## Al2TiO5 (orthorhombic, along b, 293 to 1293 K)
Experimental results
linear thermal expansion coefficient: 11.8 10⁻⁶/K

## LaSrCoO4 (Ruddlesden-Popper, oxygen-deficient, 573 to 973 K)
Experimental results
linear thermal expansion coefficient: 25.3 10⁻⁶/K

## Al2O3 (R-3c, ceramic, corundum, 298 to 373 K)
Experimental results
linear thermal expansion coefficient: 5.9 10⁻⁶/K

## Pt0.678Rh0.322 (composition converted from wt%, 293 to 1473 K)
Experimental results
linear thermal expansion coefficient: 11.5 10⁻⁶/K

## SiC (ceramic, α, sintered)
Experimental results
linear thermal expansion coefficient: 4.02 10⁻⁶/K

## Mg (hcp, 294 K)
Experimental results
linear thermal expansion coefficient: 25.7 10⁻⁶/K

## Al2O3 (α, ruby, 0.05% Cr-doped, 298 K)
Experimental results
linear thermal expansion coefficient: 6 10⁻⁶/K

## Nd3S4
Experimental results
linear thermal expansion coefficient: 14.5 10⁻⁶/K

## Pb (400 K)
Experimental results
linear thermal expansion coefficient: 30.6 10⁻⁶/K

## AuZn (293 K)
Experimental results
linear thermal expansion coefficient: 16.4 10⁻⁶/K

## LuB12 (300 to 1300 K)
Experimental results
linear thermal expansion coefficient: 5 10⁻⁶/K

## Zn (polycrystal, cast, 298 K)
Experimental results
linear thermal expansion coefficient: 30 10⁻⁶/K